Experimental results

Cu (ideally pure element, intrinsic part, 200 K) was studied experimentally, and its resistivity equals 1.06 μΩ cm.